Laboratory data

formula	optical gap (lab-measured) [eV]
CdS (film, direct; sputtered 190 W, 80 min, 330 °C substrate, Tauc plot, 300 K)	2.43